Laboratory data

formula	elastic constant C11 (experimental) [GPa]
GdB6 (200 K)	467
RbI (Fm-3m, rock salt)	26
Co79Al10W11 (Co3(Al,W), γ', at liquid helium temperature)	271
CdS (P63mc, wurtzite, adiabatic, 300 K)	84
MgO (Fm-3m, B1, 77 K)	306
Mg2SiO4 (forsterite (olivine))	329
KCl (Fm-3m, B1, adiabatic, 298 K)	40
SiO2 (β-SiO2 (hexagonal), 873 K)	117
InSb	67
C (Fd-3m, diamond)	1040
TiC (298 K)	513
InAs	83
CaMgSiO4 (monticellite (olivine), 298 K)	216
Ge (298 K)	128
CoSO4(H2O)7 (monoclinic, monoclinic, unique axis along z)	34
Cu0.52Zn0.48 (β)	129
Mg1.86Fe0.14SiO4 (olivine, 298 K)	324
CdTe (300 K)	54
(Fe0.76Mg0.21Ca0.03)3Al2Si3O12 (Ia-3d, garnet)	306
BaMgF4 (293 K)	104
ZnS (hexagonal, 298 K)	120
Ag3AsS3 (R3c, proustite)	57
Al70.4Pd21.2Mn8.4 (icosahedral quasicrystal)	195
Si (Fd-3m, diamond, adiabatic, 298 K)	166